Experimental results

Task: give the experimental result for Zr0.815O0.185 (α, O solid solution in α-Zr, 18.5 at.% O, 2043 K).
Answer: work function 4.3 eV

Task: give the experimental result for Ta (Im-3m, polycrystal, bcc, randomly oriented crystals).
Answer: work function 4.1 eV

Q: What work function has been measured for Ir (Fm-3m, (100) face, fcc)?
A: 5.4 eV.

Q: What work function has been measured for Cs (film, bcc, layer deposited on W(111))?
A: 1.9 eV.

Task: give the experimental result for Rh (polycrystal, from Richardson plot).
Answer: work function 4.8 eV

Q: What work function has been measured for U?
A: 3.7 eV.

Task: give the experimental result for Si ((100) face, n-type, low temperature, flat band).
Answer: work function 4.6 eV

Task: give the experimental result for Ir.
Answer: work function 5.6 eV

Q: What work function has been measured for W ((112) face, from Richardson plot)?
A: 4.7 eV.

Q: What work function has been measured for CdTe (p-type, approximate value)?
A: 5.5 eV.

Task: give the experimental result for Mn (bcc).
Answer: work function 4.1 eV

Q: What work function has been measured for Na (Im-3m, film, (100) face, bcc, deposited on W(100), face not verified)?
A: 2.3 eV.

Q: What work function has been measured for Hf (P63/mmc, hcp)?
A: 3.9 eV.

Q: What work function has been measured for Ta (outgassed surface)?
A: 4.1 eV.

Q: What work function has been measured for C (graphene, undoped, Fermi level at Dirac point)?
A: 4.6 eV.

Q: What work function has been measured for Be (P63/mmc, hcp)?
A: 5 eV.

Task: give the experimental result for Al (average of widely scattered measurements).
Answer: work function 4.2 eV

Q: What work function has been measured for Cu?
A: 4.5 eV.

Task: give the experimental result for W ((110) face, extrapolated to 0 K from 1845-2136 K).
Answer: work function 5.2 eV

Q: What work function has been measured for Eu?
A: 2.6 eV.

Task: give the experimental result for Re (average value).
Answer: work function 4.8 eV

Task: give the experimental result for Re.
Answer: work function 5.2 eV

Task: give the experimental result for Cu (zero-temperature intercept of linear fit in T).
Answer: work function 4.4 eV

Task: give the experimental result for Pt (average of reported values).
Answer: work function 5.4 eV